| compound | Néel temperature [K], lab-measured |
|---|---|
| (NH4)2IrCl6 (Fm-3m) | 2.1 |
| DyNi2B2C | 10 |
| Er (P63/mmc, hcp, sinusoidal order) | 80 |
| NiO (approximate) | 520 |
| HoZn2 (Imma, KHg2 type) | 12 |
| KCr3(SO4)2(OH)6 (jarosite) | 4 |
| HoNiGe2 (Cmcm, CeNiSi2 type) | 7.6 |
| LaTiO3 (GdFeO3 type, approximate) | 140 |